Measured properties

Experiments find that ZnSe has a unit cell of a = 5.667 Å.
Experiments find that GdBa2Cu3O7 (orthorhombic 123) has a unit cell of c = 11.62 Å.
Experiment gives SrLaGaO4 (I4/mmm, K2NiF4 type) a unit cell of a = 3.852 Å, c = 12.68 Å.
Experiment gives NbB (orthorhombic) a unit cell of c = 3.165 Å.